| Material | Energy gap (eV) |
|---|---|
| LaPt2Si2 | 0 |
| lanthanum stannate | 4.5 |